{"formula": "CaCl2", "source": "experimental", "density [kg/m³]": 2147}
{"formula": "CdBr2 (298 K)", "source": "experimental", "density [kg/m³]": 5192}
{"formula": "H2O (ice, 273 K)", "source": "experimental", "density [kg/m³]": 913}
{"formula": "FeOOH (goethite (α))", "source": "experimental", "density [kg/m³]": 4264}